BiMnO3 (distorted perovskite) | measured | magnetic order ferromagnetic
Er (conical ferromagnetic) | measured | magnetic order ferromagnetic
GdAl2 (Fd-3m, MgCu2-type Laves phase) | measured | magnetic order ferromagnetic
LaMn0.8Cr0.2O3 | measured | magnetic order ferromagnetic